Table 1. Band gap of some solids
Material	Eg (eV)
MnSe	2.5
NiMnSb	0